{"formula": "Tb (298.15 K)", "source": "experimental", "heat capacity [J/(mol K)]": 28.95}
{"formula": "Fe (Armco iron, 99.75% Fe, 300 K)", "source": "experimental", "heat capacity [J/(mol K)]": 25}
{"formula": "Nd2O3 (298 K)", "source": "experimental", "heat capacity [J/(mol K)]": 111.6}
{"formula": "W (298 K)", "source": "experimental", "heat capacity [J/(mol K)]": 24.08}
{"formula": "V (bcc, 298 K)", "source": "experimental", "heat capacity [J/(mol K)]": 25}
{"formula": "Y (298 K)", "source": "experimental", "heat capacity [J/(mol K)]": 25.1}
{"formula": "MgAl2O4 (298 K)", "source": "experimental", "heat capacity [J/(mol K)]": 115.96}
{"formula": "NaCl (300 K)", "source": "experimental", "heat capacity [J/(mol K)]": 50.21}
{"formula": "BeO (alpha, 300 K)", "source": "experimental", "heat capacity [J/(mol K)]": 25.8}
{"formula": "Na3PO4 (298 K)", "source": "experimental", "heat capacity [J/(mol K)]": 150}
{"formula": "SiC (mean over 0-100 C, 273 to 373 K)", "source": "experimental", "heat capacity [J/(mol K)]": 26.8}
{"formula": "Ir (mean value, about room temperature to 100 C)", "source": "experimental", "heat capacity [J/(mol K)]": 25.7}
{"formula": "POBr3 (273 K)", "source": "experimental", "heat capacity [J/(mol K)]": 121}
{"formula": "Pt (Fm-3m, fcc, 293 K)", "source": "experimental", "heat capacity [J/(mol K)]": 25.6}
{"formula": "Cr (298.15 K)", "source": "experimental", "heat capacity [J/(mol K)]": 23.26}
{"formula": "SiO2 (cristobalite, 298 K)", "source": "experimental", "heat capacity [J/(mol K)]": 45.2}
{"formula": "SnO (300 K)", "source": "experimental", "heat capacity [J/(mol K)]": 47.82}
{"formula": "Pu (298 K)", "source": "experimental", "heat capacity [J/(mol K)]": 31.19}
{"formula": "Ce (293 K)", "source": "experimental", "heat capacity [J/(mol K)]": 28.9}
{"formula": "Pt (mean over 0 to 100 C, 273 to 373 K)", "source": "experimental", "heat capacity [J/(mol K)]": 26}
{"formula": "ThC2 (299.21 K)", "source": "experimental", "heat capacity [J/(mol K)]": 56.97}
{"formula": "C (diamond, 293 K)", "source": "experimental", "heat capacity [J/(mol K)]": 6.08}
{"formula": "S (rhombic, 298 K)", "source": "experimental", "heat capacity [J/(mol K)]": 22.69}
{"formula": "MgO", "source": "experimental", "heat capacity [J/(mol K)]": 39}
{"formula": "U (depleted uranium)", "source": "experimental", "heat capacity [J/(mol K)]": 30}
{"formula": "Al (average value)", "source": "experimental", "heat capacity [J/(mol K)]": 24.3}
{"formula": "MgSiO3 (orthoenstatite, 298 K)", "source": "experimental", "heat capacity [J/(mol K)]": 82.2}
{"formula": "P", "source": "experimental", "heat capacity [J/(mol K)]": 24.45}
{"formula": "Au (pure, mean over range, 273 to 373 K)", "source": "experimental", "heat capacity [J/(mol K)]": 26}
{"formula": "K2ReCl6 (298 K)", "source": "experimental", "heat capacity [J/(mol K)]": 214.68}
{"formula": "Zn2TiO4 (298.15 K)", "source": "experimental", "heat capacity [J/(mol K)]": 137.3}
{"formula": "Ge", "source": "experimental", "heat capacity [J/(mol K)]": 23.46}